Reported measurements

Fe (polycrystal, Armco iron, 373 K) | lab-measured | thermal conductivity 68.6 W/(m K)
Sr0.52Ba0.48Nb2O6 (along c, 300 K) | lab-measured | thermal conductivity 1.66 W/(m K)
Au (1300 K) | lab-measured | thermal conductivity 257 W/(m K)
Bi (polycrystal, rhombohedral, 373 K) | lab-measured | thermal conductivity 7.22 W/(m K)
Pt0.798Ir0.202 (cold-worked, 300 K) | lab-measured | thermal conductivity 18 W/(m K)
Ge (298 K) | lab-measured | thermal conductivity 58.6 W/(m K)
Zr0.5Hf0.5NiSn (F-43m, half-Heusler, annealed one week, 298 K) | lab-measured | thermal conductivity 5.3 W/(m K)
Al2SiO5 (kyanite, average of literature measurements, mostly 20-35 C, 298 K) | lab-measured | thermal conductivity 11.2 W/(m K)
Zn4Sb3 (β, approximate value, p-type, 298 K) | lab-measured | thermal conductivity 1 W/(m K)
Mo (373 K) | lab-measured | thermal conductivity 142 W/(m K)
Ni0.78Cr0.22 (approximate value, 273 K) | lab-measured | thermal conductivity 12 W/(m K)
Ru (280 K) | lab-measured | thermal conductivity 110 W/(m K)
In (polycrystal, 80 K) | lab-measured | thermal conductivity 99 W/(m K)
In1.99Sn0.01O3 (polycrystal, 1000 K) | lab-measured | thermal conductivity 4 W/(m K)
AlN (ceramic, lowest of five commercial grades, 298 K) | lab-measured | thermal conductivity 70 W/(m K)
Al2O3 (R-3c, sapphire) | lab-measured | thermal conductivity 41.2 W/(m K)